Experimental results

formula	ferroelectric Curie temperature (experimental) [°C]
KNO3 (R3m, γ, on cooling from β phase, approximate)	124
Ba0.975La0.025TiO3 (ceramic, sol-gel, sintered at 1300 C for 3 h, nominal La content, Ti vacancies not in formula)	52.5
PbTiO3 (ceramic)	470
LiTaO3 (congruent composition, Li/(Li+Ta) = 0.485)	601
SrBi8Ti7O27 (Ima2, ceramic, Bi4Ti3O12-SrBi4Ti4O15 intergrowth)	610
BaTiO3 (perovskite, at 1 atm)	120
((K0.5Na0.5)(Nb0.935Sb0.065)O3)0.96(SrZrO3)0.04 (ceramic, 001-textured, F001 97%)	124
Ba0.7Sr0.3TiO3 (bulk specimen)	35
Bi0.68Pb0.22Ba0.1Fe0.68Ti0.32O3 (ceramic, approximate)	600
NaVO3 (ferroelectricity marked uncertain)	380
Pb3NiTa2O9 (perovskite)	-180
BaTiO3 (approximate, cubic to tetragonal)	135
PbTa2O6 (orthorhombic, related to tetragonal tungsten bronze)	260
Na0.475K0.475Li0.05Nb0.95Ta0.05O3 (ceramic)	420
BaTiO3 (reference value for pure material)	130
Bi0.34Pb0.528Ba0.0388Sr0.0932Sc0.34Ti0.66O3 (ceramic)	296